Cs₂Sn₂S₆ is a semiconductor whose bandgap is 2.44 eV.

Cs₂Hg₆S₇ is a semiconductor whose bandgap is 1.63 eV.